Values from experiment

When Ba2LiB5O10 (average over the Ba coordination shell, for Ba-O) is measured, the bond length is 2.836 Å. Researchers measured NaCl (Fm-3m, NaCl structure, half the experimental lattice constant, for Na-Cl) and found that its bond length is 2.82 Å.